## BaSiO3 (orthorhombic)
Lab-measured results
unit cell: a = 4.57 Å

## PrGaSb2 (tetragonal)
Lab-measured results
unit cell: a = 4.36 Å, c = 44.81 Å

## La2LiGe6 (La2AlGe6 type)
Lab-measured results
unit cell: a = 8.36 Å, b = 8.86 Å, c = 10.854 Å

## GeAs
Lab-measured results
unit cell: a = 22.12 Å, b = 3.78 Å, c = 9.45 Å

## Cs2LiScCl6 (12L (Cs2NaCrF6 type))
Lab-measured results
unit cell: a = 7.3 Å, c = 36.01 Å

## MgSiO3 (perovskite)
Lab-measured results
unit cell: a = 4.777 Å, b = 4.929 Å, c = 6.898 Å

## MgLiZn (cubic θ, approximate composition)
Lab-measured results
unit cell: a = 7.46 Å

## Ge (300 K)
Lab-measured results
unit cell: a = 5.64 Å

## NaCs2Co(NO2)6 (cubic)
Lab-measured results
unit cell: a = 10.7 Å

## Ti0.05Ru0.95 (P63/mmc, hcp)
Lab-measured results
unit cell: a = 2.709 Å

## Nd3Co3Ni10B2 (P6/mmm, 100 K)
Lab-measured results
unit cell: a = 5.005 Å, c = 10.867 Å

## Ce2S3 (film, orthorhombic, after 1000 Gy gamma irradiation)
Lab-measured results
unit cell: a = 7.684 Å, b = 15.973 Å